Reported measurements

Measurements on GaN (P63mc, wurtzite, mean of 4 bonds, for Ga-N) yield a bond length of 1.9 Å.
By experiment, one obtains for SiO2 (α-quartz, short bond, for Si-O) a bond length of 1.6 Å.